Values from experiment

[lab-measured] La0.6Pb0.4MnO3 (perovskite): magnetic order = ferromagnetic